{"formula": "AlSb (F-43m, zincblende, for Al-Sb)", "source": "measured", "bond length [Å]": 2.65}
{"formula": "GaN (film, hexagonal, shorter of two split first-shell distances, other at 2.19 A; about 6 at.% O contamination, for Ga-N, 300 K)", "source": "measured", "bond length [Å]": 1.96}
{"formula": "GdFeO3 (Pnma, GdFeO3-type perovskite, mean over the BO6 octahedron, for Fe-O)", "source": "measured", "bond length [Å]": 2.014}
{"formula": "Rb2MgSi5O12 (Ia-3d, powder, pollucite type, for Rb-O)", "source": "measured", "bond length [Å]": 3.29}
{"formula": "Y3Ga5O12 (Ia-3d, garnet, tetrahedral site, for Ga-O)", "source": "measured", "bond length [Å]": 1.849}
{"formula": "CaCl2 (deformed rutile, for Ca-Cl)", "source": "measured", "bond length [Å]": 2.73}
{"formula": "(NH4)2MnF5 (equatorial F, shortest bond, for Mn-F)", "source": "measured", "bond length [Å]": 1.838}
{"formula": "Y0.6Pr0.4Ba2Cu3O7 (orthorhombic, Cu(2)-O(1) bond, for Cu-O)", "source": "measured", "bond length [Å]": 2.2679}